{"formula": "CoSeO4(H2O)6 (at 589 nm, single value listed)", "source": "experimental", "refractive index": 1.5}
{"formula": "Al2O3 (at 2.18e+06 nm, millimetre-wave)", "source": "experimental", "refractive index": 3.1}
{"formula": "Al2O3 (at 589 nm, corundum, synthetic, greatest principal value)", "source": "experimental", "refractive index": 1.8}
{"formula": "Al2SiO5 (at 589 nm, kyanite, mean refractive index of birefringent crystal)", "source": "experimental", "refractive index": 1.7}
{"formula": "NiSO4(H2O)7 (P212121, at 589 nm, orthorhombic)", "source": "experimental", "refractive index": 1.5}
{"formula": "ZnS (hexagonal, least principal value)", "source": "experimental", "refractive index": 2.4}
{"formula": "InAs (at photon energy near the band gap)", "source": "experimental", "refractive index": 3.5}
{"formula": "BaAl2O4(H2O)6 (at 589 nm, slight excess of Ba, greatest principal value)", "source": "experimental", "refractive index": 1.5}
{"formula": "NaAlSiO4 (at 589 nm, nephelite, single value)", "source": "experimental", "refractive index": 1.5}
{"formula": "Al2SiO5 (Pnnm, at 589 nm, andalusite, mean refractive index over directions)", "source": "experimental", "refractive index": 1.6}
{"formula": "Ba2NaNb5O15 (Cmm2, at 1064.2 nm, orthorhombic tungsten bronze, middle principal value, 303 K)", "source": "experimental", "refractive index": 2.3}
{"formula": "CaFeSi2O6 (at 589 nm, hedenbergite, least principal value)", "source": "experimental", "refractive index": 1.7}
{"formula": "KH2PO4 (at 1500 nm, along c, 298 K)", "source": "experimental", "refractive index": 1.5}
{"formula": "TiO2 (film, typical average film value)", "source": "experimental", "refractive index": 2.3}
{"formula": "Pt(NH3)2Br2 (isomer with NH3 trans to Br, greatest principal value)", "source": "experimental", "refractive index": 2}
{"formula": "Al2SiO4F2 (at 589 nm, topaz, natural crystal, least principal value)", "source": "experimental", "refractive index": 1.6}
{"formula": "YbF3 (film, at 10000 nm)", "source": "experimental", "refractive index": 1.5}
{"formula": "NaMnPO4 (at 589 nm, natrophilite, least principal value)", "source": "experimental", "refractive index": 1.7}
{"formula": "Sb2O3 (at 589 nm, 3-coordinate polymorph)", "source": "experimental", "refractive index": 2.1}
{"formula": "Cr2O3 (film, sol-gel coating)", "source": "experimental", "refractive index": 2.4}
{"formula": "SiO2 (amorphous, at 3000 nm)", "source": "experimental", "refractive index": 1.4}
{"formula": "NaAl3(PO4)2(OH)4 (at 589 nm, brazilianite, birefringent, single value)", "source": "experimental", "refractive index": 1.6}
{"formula": "ZnS (at 400 nm, hexagonal, in the basal plane)", "source": "experimental", "refractive index": 2.6}
{"formula": "Zn2SiO4 (R-3, willemite, in the basal plane)", "source": "experimental", "refractive index": 1.7}